Ti3AlC2 (312 MAX phase, 298 K) was studied experimentally, and its thermal conductivity equals 40 W/(m K).
As measured, Hf (1200 K) is found to have a thermal conductivity of 21 W/(m K).
As measured, Mg3Sb2 (lattice part, p-type, approximate, 723 K) is found to have a thermal conductivity of 0.8 W/(m K).
TiO2 (ceramic, 373 K) was studied experimentally, and its thermal conductivity equals 9.2 W/(m K).